Measurements on Na2Cu(SO4)2(H2O)2 (at 589 nm, kroehnkite, middle principal value) yield a refractive index of 1.6.

By experiment, one obtains for Bi4Ti3O12 (at 589 nm) a refractive index of 2.7.

By experiment, one obtains for Sb2O4 (Pna21, at 589 nm, cervantite, greatest principal value) a refractive index of 2.1.

Measurements on S (at 589 nm, orthorhombic (rhombic), middle principal value) yield a refractive index of 2.

Measurements on As2S3 (amorphous, at 5000 nm) yield a refractive index of 2.4.

By experiment, one obtains for Si (Fd-3m, at 2500 nm, diamond) a refractive index of 3.4.

By experiment, one obtains for Si (at 2000 nm, approximate value) a refractive index of 3.5.

Measurements on Zn5(CO3)2(OH)6 (C2/m, at 589 nm, hydrozincite, least principal value) yield a refractive index of 1.6.

By experiment, one obtains for NaCaAlSi2O7 (at 589 nm, in the basal plane) a refractive index of 1.6.

Measurements on BeMg3Al8O16 (at 589 nm, taaffeite, along c) yield a refractive index of 1.7.

By experiment, one obtains for MgSO4(H2O)7 (at 589 nm, epsomite, middle principal value) a refractive index of 1.5.

Measurements on U2V6O21(H2O)15 (at 589 nm, uvanite) yield a refractive index of 1.9.

By experiment, one obtains for KTa0.5Nb0.5O3 (film, at 632.8 nm, tetragonal perovskite, epitaxial film on (001) MgO, along c, 298 K) a refractive index of 2.2.

By experiment, one obtains for PbO (at 671 nm, least principal value) a refractive index of 2.5.

Measurements on NaAlSiO4 (at 589 nm, nepheline) yield a refractive index of 1.5.

Measurements on Ba0.77Ca0.23TiO3 (at 514 nm, in the basal plane, 298 K) yield a refractive index of 2.5.

By experiment, one obtains for PbMoO4 (at 589 nm, wulfenite, single value listed for anisotropic crystal) a refractive index of 2.4.

By experiment, one obtains for K3NaFeCl6 (at 589 nm, rinneite, along c) a refractive index of 1.6.

Measurements on KAuBr4 (at 589 nm, least principal value) yield a refractive index of 1.9.

By experiment, one obtains for KAl3Si3O10(OH)2 (at 589 nm, muscovite, single representative index) a refractive index of 1.6.

By experiment, one obtains for CaSO4(H2O)2 (at 671 nm, gypsum, middle principal value, 378 K) a refractive index of 1.5.

By experiment, one obtains for CuAlSe2 (at 2000 nm, along c) a refractive index of 2.5.

By experiment, one obtains for Mg2Al3Si5AlO18 (at 589 nm, cordierite, greatest principal value) a refractive index of 1.5.

Measurements on Sr(NO3)2 (P213, at 589 nm, cubic) yield a refractive index of 1.6.